Some typical values of the band gap are 0 eV for CeIrGe3, 1.17 eV for Hg2GeSe4, 1.6 eV for Cu2HgGeS4 and 4.07 eV for Li2ZnGeS4.